Measured properties

- CrCl2 (298 K): standard entropy (measured) 28 cal/(mol K)
- ZnCl2: standard entropy (measured) 26 cal/(mol K)
- BiCl (298 K): standard entropy (measured) 23 cal/(mol K)
- NaAlSiO4 (nephelite, 298.15 K): standard entropy (measured) 30 cal/(mol K)
- MgTi2O5 (298.16 K): standard entropy (measured) 30 cal/(mol K)
- CaMoO4 (298 K): standard entropy (measured) 29 cal/(mol K)
- As (α, gray, 298 K): standard entropy (measured) 8.4 cal/(mol K)
- ZnS (F-43m, sphalerite, 298 K): standard entropy (measured) 14 cal/(mol K)
- SiC (β, cubic, 298 K): standard entropy (measured) 4 cal/(mol K)
- CuFeS2 (chalcopyrite, 298 K): standard entropy (measured) 31 cal/(mol K)
- Co (α, hexagonal, 298 K): standard entropy (measured) 7.2 cal/(mol K)
- Ca2V2O7 (298 K): standard entropy (measured) 53 cal/(mol K)
- UO2 (uraninite, 298 K): standard entropy (measured) 19 cal/(mol K)
- CeO1.83 (298 K): standard entropy (measured) 16 cal/(mol K)
- Be (298 K): standard entropy (measured) 2.3 cal/(mol K)
- Na2SO3 (298 K): standard entropy (measured) 35 cal/(mol K)
- PdS2 (298 K): standard entropy (measured) 19 cal/(mol K)
- UO2 (uraninite, cubic, 298 K): standard entropy (measured) 19 cal/(mol K)
- SiO2 (cristobalite, 298.15 K): standard entropy (measured) 10 cal/(mol K)
- Na2SiO3 (crystalline, 298 K): standard entropy (measured) 27 cal/(mol K)
- CoCO3 (298 K): standard entropy (measured) 21 cal/(mol K)
- TaS2 (298 K): standard entropy (measured) 18 cal/(mol K)
- Na3AlF6 (298 K): standard entropy (measured) 57 cal/(mol K)
- SrCO3 (strontianite, 298 K): standard entropy (measured) 23 cal/(mol K)